Values from experiment

UO2 (cation diffusion, approximate value, for U) by measurement -> activation energy of diffusion 5.6 eV
ZnO (interstitial (nonaligned) Ag, ion implanted, for Ag, along [10-11], 1123 to 1323 K) by measurement -> activation energy of diffusion 1.77 eV
V (for C) by measurement -> activation energy of diffusion 1.1838 eV
Ni2Si (lattice diffusion, melt-cast samples, for Ni) by measurement -> activation energy of diffusion 2.48 eV
SiC (P63mc, 6H, probably substitutional diffusion, for Be, 2223 to 2523 K) by measurement -> activation energy of diffusion 5.2 eV
Fe (bcc, activation enthalpy of Snoek relaxation, interstitial solute jumps, for N) by measurement -> activation energy of diffusion 0.76 eV
Fe (α, for P, 1123 to 1313 K) by measurement -> activation energy of diffusion 2.385 eV
SiO2 (amorphous, fused silica, for He, 573 to 1307 K) by measurement -> activation energy of diffusion 0.2868 eV
In (for Ag, along a) by measurement -> activation energy of diffusion 0.557 eV
Ni (for D, 723 to 1273 K) by measurement -> activation energy of diffusion 0.401 eV
Ni (for Ni, 973 to 1673 K) by measurement -> activation energy of diffusion 2.99 eV
Ge (for As, 973 to 1063 K) by measurement -> activation energy of diffusion 2.49 eV
Mg (hexagonal, for Mg, along c) by measurement -> activation energy of diffusion 1.3963 eV
Te (for Te, along c) by measurement -> activation energy of diffusion 1.75 eV
GaAs (apparent activation energy, for Sn) by measurement -> activation energy of diffusion 2.7 eV
GaAs (for S) by measurement -> activation energy of diffusion 2.95 eV